Measured properties

[experimental] CsO2 (298 K): standard entropy = 146 J/(mol K)
[experimental] MgTiO3 (trigonal, 298 K): standard entropy = 74.6 J/(mol K)
[experimental] Pr (298 K): standard entropy = 73.9 J/(mol K)
[experimental] SnCl2 (rhombic, 298 K): standard entropy = 131.8 J/(mol K)
[experimental] HgCl2 (orthorhombic): standard entropy = 144.3 J/(mol K)
[experimental] MnTiO3 (pyrophanite, 298 K): standard entropy = 104.94 J/(mol K)
[experimental] Cu2O (cubic): standard entropy = 92 J/(mol K)
[experimental] NiWO4 (298 K): standard entropy = 118 J/(mol K)
[experimental] Ge (cubic, 298.15 K): standard entropy = 31.09 J/(mol K)
[experimental] ZnS (298.15 K): standard entropy = 57.76 J/(mol K)
[experimental] ZnS (F-43m, sphalerite, 298.15 K): standard entropy = 57.7 J/(mol K)
[experimental] MgO (298 K): standard entropy = 27 J/(mol K)
[experimental] Fe2O3 (α, 298 K): standard entropy = 87.4 J/(mol K)
[experimental] OsO4 (yellow, 298 K): standard entropy = 143.93 J/(mol K)
[experimental] GeSe2 (298.15 K): standard entropy = 112.6 J/(mol K)
[experimental] CsBr (298 K): standard entropy = 112 J/(mol K)
[experimental] Hf (P63/mmc, α hexagonal): standard entropy = 43.6 J/(mol K)
[experimental] MgO (periclase, coarse crystals, 298 K): standard entropy = 26.94 J/(mol K)
[experimental] Rb2SeO4 (derived from Gibbs energy and enthalpy, 298.15 K): standard entropy = 232.32 J/(mol K)
[experimental] NaNO3 (298 K): standard entropy = 116.7 J/(mol K)
[experimental] C (Fd-3m, diamond, 298 K): standard entropy = 2.44 J/(mol K)
[experimental] UO3 (298 K): standard entropy = 96.1 J/(mol K)
[experimental] ZnCl2 (298 K): standard entropy = 108.37 J/(mol K)
[experimental] PbS (Fm-3m, galena, 298 K): standard entropy = 91 J/(mol K)